Values from experiment

| compound | bulk modulus [GPa], experimental |
|---|---|
| SnO2 | 205 |
| H2O2 (solid) | 13.6 |
| KI (Fm-3m, rock salt, isothermal, 300 K) | 11.08 |
| SiO2 (P42/mnm, stishovite, derived from measurements on mixtures) | 293 |
| RbI (Fm-3m, rock salt, adiabatic, 295 K) | 11.07 |
| Os (P63/mmc, polycrystal, hcp, isothermal, 298 K) | 406 |
| BAs (cubic) | 148 |
| Re3N | 397 |
| Ga2O3 (C2/m, β, Voigt average from measured single-crystal stiffnesses) | 185 |
| LiBr (298 K) | 23 |
| MgH2 (TiO2 type) | 45 |
| Fe2.33Si0.67O4 (Imma, spinelloid III, 298 K) | 173 |
| KCl (adiabatic, 673 K) | 15 |
| Mg2SiO4 (polycrystal, β, adiabatic, 298 K) | 170.1 |
| SiO2 (amorphous, fused quartz, approximate value) | 36.5 |
| KMgF3 (Pm-3m, perovskite, adiabatic, 298 K) | 75.6 |